Measurements on CaF2 (at 0.1 MHz) yield a static permittivity of 6.8.

By experiment, one obtains for Ba0.2Sr0.8TiO3 (ceramic, at microwave frequency) a static permittivity of 363.

Measurements on KAl3Si3O10(OH)2 (muscovite, at 1 MHz, natural mica, 298 K) yield a static permittivity of 6.6.

By experiment, one obtains for SiO2 (eps33, at 94 GHz, along c, 298 K) a static permittivity of 4.6.

By experiment, one obtains for NdGaO3 a static permittivity of 20.

Measurements on BaTiO3 (ceramic, commercial cobalt-doped, poled, typical datasheet value) yield a static permittivity of 1100.

By experiment, one obtains for ZnTe (cubic, low frequency) a static permittivity of 10.

By experiment, one obtains for CsH3(SeO3)2 (triclinic, along a, 298 K) a static permittivity of 80.

By experiment, one obtains for Bi3NbO7 (cubic fluorite) a static permittivity of 100.

Measurements on La3Ga5SiO14 (langasite, along c) yield a static permittivity of 51.

By experiment, one obtains for MgO (Fm-3m, rocksalt, 298 K) a static permittivity of 10.

By experiment, one obtains for CsH3(SeO3)2 (tensor component eps22, at 100 kHz, 273 K) a static permittivity of 63.

By experiment, one obtains for PbTiO3 (film, 0.36 um film on polysilicon) a static permittivity of 200.

Measurements on Ge (300 K) yield a static permittivity of 16.

By experiment, one obtains for CaCO3 (R-3c, calcite, static, along c) a static permittivity of 8.

By experiment, one obtains for Sr0.5Ba0.5Nb2O6 (constant strain (clamped), along polarisation direction, along c) a static permittivity of 286.

By experiment, one obtains for CsI (Pm-3m, CsCl structure, 75 K) a static permittivity of 6.3.

By experiment, one obtains for AlN (ceramic, 200 W/m/K grade substrate) a static permittivity of 8.6.

By experiment, one obtains for Pb0.7Ca0.3ZrO3 (ceramic, at microwave (GHz) frequency) a static permittivity of 132.

By experiment, one obtains for Al2O3 (ceramic, microwave frequency, sintered 1550 C for 5 h) a static permittivity of 10.

By experiment, one obtains for Gd2O3 (polycrystal, 298 K) a static permittivity of 14.

By experiment, one obtains for CdSe a static permittivity of 9.2.

By experiment, one obtains for ZrO2 (film, grown by atomic layer deposition) a static permittivity of 23.

Measurements on (Bi1.5Zn0.5)(Zn0.5Nb1.5)O7 (Fd-3m, film, cubic pyrochlore, sol-gel film fired at 750 °C) yield a static permittivity of 150.